Laboratory data

formula, source, refractive index
"GaN (P63mc, at 363 nm, wurtzite)", experimental, 2.85
"KAlSi2O6 (at 589 nm, leucite, low-temperature tetragonal β, along c)", experimental, 1.509
"Na0.702Ca0.298Al1.298Si2.702O8 (at 589 nm, plagioclase (oligoclase), low-temperature, greatest principal value)", experimental, 1.5514
"Si3N4 (amorphous, film, at 546 nm, vapor deposited, 298 K)", experimental, 1.96